- Fe (α, activation enthalpy of Snoek relaxation, for N): activation energy of diffusion (measured) 0.796 eV
- Ag (for Ge, 943 to 1123 K): activation energy of diffusion (measured) 1.58 eV
- Fe (Im-3m, α, bcc, interstitial, for C): activation energy of diffusion (measured) 0.90584 eV
- Ni (for He): activation energy of diffusion (measured) 0.81 eV